Reported measurements

compound	density (experimental) [g/cm³]
MgPdCl6(H2O)6 (hexagonal)	2.12
BiAsO4 (P21/c, rooseveltite)	7.01
RuBr3 (Pmmn, directly measured density)	5.42
Eu2O3 (C2/m, B-type, monoclinic, theoretical (fully dense))	7.951
MgO (Fm-3m, rock salt, X-ray density, 298 K)	3.584
Nb3Br8 (R-3m, β, X-ray density)	5.404
CsAgO (I-4, KAgO type, directly measured density)	5.1
Pu5Ru3 (I4/mcm, W5Si3 type)	14.8
CaBr2(H2O)6 (hexagonal, 298 K)	2.295
PbU7O22(H2O)12 (vandendriesscheite, printed as specific gravity)	5.45
P (β white)	1.88
RuTa (P4/mmm, L1_0)	14.83